Pt (Richardson value, extrapolated to 0 K) was studied experimentally, and its work function equals 5.32 eV. As measured, Cr is found to have a work function of 4.4 eV. As measured, Cd is found to have a work function of 4.04 eV. As measured, Ba (average over faces) is found to have a work function of 2.52 eV. As measured, Ba (bcc) is found to have a work function of 2.7 eV. As measured, Th (film, film on W substrate) is found to have a work function of 3.44 eV. As measured, Sc2O3 (effective thermionic work function at T, 1400 K) is found to have a work function of 3.8 eV. W (Im-3m, (411) face, bcc) was studied experimentally, and its work function equals 4.4 eV. TiSi2 (approximate mid-value of reported values) was studied experimentally, and its work function equals 4 eV. As measured, Ag (average of reported values) is found to have a work function of 4.46 eV. LaB6 (polycrystal, mean value after 5 h activation at 1773 K, 1373 K) was studied experimentally, and its work function equals 2.92 eV. Ta ((001) face, bcc) was studied experimentally, and its work function equals 4.15 eV. ThO2 (effective work function at T, 1900 K) was studied experimentally, and its work function equals 3.1 eV. Si (n-type) was studied experimentally, and its work function equals 4.85 eV. Ni ((110) face) was studied experimentally, and its work function equals 5.04 eV. La2O3 (thermionic) was studied experimentally, and its work function equals 2.5 eV.